Laboratory data

Measurements on Sr0.75Ba0.25Nb2O6 (at 633 nm, 4mm, along c) yield a refractive index of 2.299.
By experiment, one obtains for Si2O3 (film, SiO evaporated slowly or in oxygen) a refractive index of 1.6.
By experiment, one obtains for C (Fd-3m, at 656.3 nm, diamond, 293 K) a refractive index of 2.4108.
By experiment, one obtains for CuGaF5(H2O)7 a refractive index of 1.45.
By experiment, one obtains for CaBa(CO3)2 (at 589 nm, alstonite, least principal value) a refractive index of 1.5261.
Measurements on C (diamond) yield a refractive index of 2.43.
By experiment, one obtains for Mg3Si2O5(OH)4 (at 589 nm, serpentine, single value for birefringent mineral) a refractive index of 1.56.
By experiment, one obtains for NH4IO3 (III, orthorhombic, along c, 298 K) a refractive index of 1.826.
Measurements on MgO (at 589 nm, periclase, synthetic) yield a refractive index of 1.7364.
Measurements on KAlSi3O8 (P-1, at 589 nm, microcline, natural, Pellotsalo, greatest principal value) yield a refractive index of 1.5247.
By experiment, one obtains for PbAl2(CO3)2(OH)4(H2O) (Pnma, at 589 nm, dundasite, least principal value) a refractive index of 1.603.
Measurements on FeO(OH) (at 589 nm, lepidocrocite (γ), greatest principal value) yield a refractive index of 2.51.
Measurements on KNO3 (at 656 nm, greatest principal value) yield a refractive index of 1.5002.
Measurements on CaLiAl2(Si2BeAl)O10(OH)2 (at 589 nm, bityite, middle principal value) yield a refractive index of 1.658.
Measurements on CaSiO3 (at 589 nm, wollastonite, single value for anisotropic crystal) yield a refractive index of 1.63.
By experiment, one obtains for Na2Ti2Si2O9 (at 589 nm, lorenzenite) a refractive index of 2.01.
By experiment, one obtains for SrCl2(H2O)6 (at 589 nm, middle principal value) a refractive index of 1.5356.
By experiment, one obtains for KMg3AlSi3O10F2 (Cm, at 589 nm, fluorphlogopite, least principal value) a refractive index of 1.522.
Measurements on KTaO3 (cubic perovskite, paraelectric phase) yield a refractive index of 2.24.
Measurements on CaSO4 (at 589 nm, anhydrite II, greatest principal value) yield a refractive index of 1.614.
Measurements on Sm(BrO3)3(H2O)9 (at 589 nm, least principal value) yield a refractive index of 1.549.
By experiment, one obtains for Sm(BrO3)3(H2O)9 (at 589 nm, along c) a refractive index of 1.551.
Measurements on CoSi2 (Fm-3m, film, at 590 nm, fluorite, epitaxial MBE film) yield a refractive index of 3.039.
By experiment, one obtains for Au (at 650 nm) a refractive index of 0.216.